Experimental results

composition, source, unit cell
Fe3O4 (inverse spinel), experimental, a = 8.37 Å
Ba0.6Sr0.4TiO3 (perovskite), experimental, a = 3.965 Å
"Cu5FeS4 (bornite, orthorhombic, natural twinned crystals)", experimental, "a = 21.9 Å, b = 21.9 Å, c = 10.95 Å"
"Na2MnTiF7 (P3121, trigonal weberite)", experimental, "a = 7.535 Å, c = 18.423 Å"
"Ge2Sb2Te5 (P-3m1, film, hexagonal layered)", experimental, a = 4.2 Å
BaMn2FeOSi2O7(OH) (ericssonite), experimental, "a = 20.46 Å, b = 7.03 Å, c = 5.34 Å"
"Ti2O3 (R-3c, corundum, 298 K)", experimental, "a = 5.149 Å, c = 13.642 Å"
"Ni (Fm-3m, fcc, alpha phase at the transition to beta-NiD)", experimental, a = 3.522 Å
"Si (Fd-3m, diamond, 300 K)", experimental, a = 5.43 Å
InF3 (hexagonal axes of rhombohedral cell), experimental, "a = 5.4 Å, c = 14.4 Å"
Mg1.71Mn1.29BO5 (takéuchite), experimental, "a = 27.584 Å, b = 12.561 Å, c = 6.027 Å"
"TiPd3 (P63/mmc, TiNi3 type)", experimental, c = 8.974 Å
CrO2 (tetragonal), experimental, c = 2.916 Å
YCu0.67Ge1.33 (AlB2 type), experimental, "a = 4.04 Å, c = 4.05 Å"
LiClO4(H2O)3 (P63mc), experimental, "a = 7.719 Å, c = 5.455 Å"
Nd3NiGe2 (La3NiGe2 type), experimental, "a = 11.764 Å, b = 4.279 Å, c = 11.593 Å"
"Cs2PuCl6 (P-3m1, powder, K2GeF6 type)", experimental, "a = 7.43 Å, c = 6.03 Å"
Ag2S, experimental, "a = 4.2 Å, c = 9.5 Å"
"AgAlS2 (I-42d, chalcopyrite, 298 K)", experimental, "a = 5.7 Å, c = 10.26 Å"
"BaPr0.5Nb0.5O3 (perovskite, cubic or pseudocubic cell)", experimental, a = 4.285 Å
"Tl8Sn2Te6 (powder, tetragonal, 298 K)", experimental, "a = 8.848 Å, c = 13.062 Å"
"YMnO3 (P63cm, hexagonal)", experimental, "a = 6.139 Å, c = 11.39 Å"
"CoTe2 (P-3m1, CdI2 type, high-temperature phase)", experimental, a = 3.79 Å
"ErCo3B2 (P6/mmm, 298 K)", experimental, c = 3.024 Å